formula & method & bond length [Å] \\
\hline
Fe2SiO4 (Pnma, olivine (fayalite), T site, polyhedron mean, for Si-O) & experiment & 1.628 \\
NbI4 (Cmc21, α, short distance of alternating Nb chain, for Nb-Nb) & experiment & 3.3 \\
Cs11O3 (for Cs-O) & experiment & 2.75 \\
Y3Fe5O12 (Ia-3d, garnet, octahedral Fe (16a), for Fe-O) & experiment & 2 \\
K (for K-K) & experiment & 4.544 \\
Sb2Se3 (three short bonds, second Sb site, for Sb-Se) & experiment & 2.732 \\
KAlSi3O8 (sanidine, mean over 9 oxygen neighbours, for K-O) & experiment & 2.97 \\
Gd2Cl3N (shared edges of Gd4N tetrahedra, shortest Gd-Gd, for Gd-Gd) & experiment & 3.35 \\